Measured properties

## Ba0.6K0.4BiO3 (Pm-3m, cubic perovskite)
Measured results
superconducting temperature: 27 K